As measured, Al (labelled c_v) is found to have a heat capacity of 24.2 J/(mol K).
As2O5 (298 K) was studied experimentally, and its heat capacity equals 117.5 J/(mol K).
SrSO4 (298.15 K) was studied experimentally, and its heat capacity equals 102 J/(mol K).
As measured, PuO2 (300 K) is found to have a heat capacity of 67.74 J/(mol K).